Measured properties

composition, source, refractive index
"Fe3(OH)2(PO4)2(H2O)8 (at 589 nm, least principal value)", lab-measured, 1.628